Measured properties

Experiment gives Bi1.5Pb0.5Sr2Ca2Cu3O10 (ceramic, high-Tc phase, pseudotetragonal, resistive onset, nominal composition, oxygen content not determined) a superconducting temperature of 119 K.

Experiment gives Ag0.25Zn0.75 a superconducting temperature of 0.18 K.

Experiment gives La0.87Sr0.13OFeAs (hole-doped) a superconducting temperature of 25 K.

Experiment gives YBa2Cu3O7 (orthorhombic defect perovskite) a superconducting temperature of 93 K.

Experiment gives Ta (film, highest value, enhanced by optimised thin-film deposition) a superconducting temperature of 4.8 K.

Experiments find that YBa2Cu3O6.67 has a superconducting temperature of 60 K.

Experiments find that Cs2RbC60 (fcc, diamagnetic onset) has a superconducting temperature of 33 K.

Experiments find that La1.9Ba0.1CuO4 (transition midpoint; nominal O4) has a superconducting temperature of 27 K.

Experiment gives Hg (α (trigonal)) a superconducting temperature of 4.15 K.

Experiments find that Nb3Ge (Pm-3n, A15, rounded value) has a superconducting temperature of 22 K.

Experiments find that Tl2Ba2Ca2Cu3O10 (oxygen content 10+x) has a superconducting temperature of 120 K.

Experiment gives Cd (fixed-point device reference value) a superconducting temperature of 0.52 K.